Laboratory data

- Zr (Im-3m, polycrystal, β, lower-energy term of two listed, for Mo, 1173 to 1908 K): activation energy of diffusion (measured) 35.2 kcal/mol